Measured properties

compound & method & heat capacity [J/(mol K)] \\
\hline
ZrCl4 (P2/c, monoclinic, 298 K) & experiment & 119.8 \\
MgCu2 (298 K) & experiment & 72 \\
KF (Fm-3m, B1, 298 K) & experiment & 49.04 \\
MnP (298 K) & experiment & 46.86 \\
CaCO3 & experiment & 80.57 \\
CdS (P63mc, greenockite, 298 K) & experiment & 47.29 \\
Na & experiment & 28.28 \\
Sr(OH)2 (298 K) & experiment & 74.9 \\
Cr (Im-3m, A2, 293 K) & experiment & 23.23 \\
MgAl2O4 (spinel) & experiment & 120 \\
Zn & experiment & 26.3 \\
NaCl (polycrystal, press-forged) & experiment & 50 \\
HgCl2 (1858 data) & experiment & 78.3 \\
Sm (from polynomial fit against temperature, 298 K) & experiment & 29.003 \\
Cu (powder, relative to water = 1, a few degrees above 0 C) & experiment & 25.2 \\
K (Im-3m, bcc) & experiment & 28.3 \\
RbI (fcc, 298 K) & experiment & 53.2 \\
Co(OH)2 (298 K) & experiment & 97.1 \\
Re (P63/mmc, hcp) & experiment & 25 \\
Mn2O3 (298.15 K) & experiment & 99.03 \\
Mg3Si2O5(OH)4 (chrysotile, 298 K) & experiment & 273.68 \\
KBr (300 K) & experiment & 52.4 \\
Cd (273 to 373 K) & experiment & 26.3 \\
Pd (323 K) & experiment & 27 \\
Fe3C (α-cementite, 298 K) & experiment & 105.9 \\
Sb (normal conditions) & experiment & 25.5 \\
CuAl2O4 (298 K) & experiment & 127.09 \\
NaCl (Fm-3m) & experiment & 50.84 \\
Si (at STP) & experiment & 20 \\
S (α, 298 K) & experiment & 22.64 \\
CaCO3 (aragonite, 293 K) & experiment & 81 \\
Ni (293 K) & experiment & 26.15 \\